composition & method & refractive index \\
\hline
SiC (P63mc, at 400 nm, 6H) & experiment & 2.8 \\
ZnMnFe3(PO4)3(OH)2(H2O)9 (Pbcm, at 589 nm, schoonerite, greatest principal value) & experiment & 1.682 \\
NH4CoPO4(H2O)6 (at 589 nm, middle principal value) & experiment & 1.53 \\
ZnS (at 121.6 nm) & experiment & 0.8 \\
Be2SiO4 (at 589 nm, phenakite, least principal value) & experiment & 1.66 \\
MgAl10O16 (at 589 nm, spinel, synthetic, MgO.5Al2O3) & experiment & 1.729 \\
Na2SO3 (at 589 nm, hexagonal, along c) & experiment & 1.515 \\
GaN (P63mc, at 1240 nm, wurtzite) & experiment & 2.29 \\